| Material | Bandgap (eV) |
|---|---|
| HfB | 0 |
| B2S3 | 3.7 |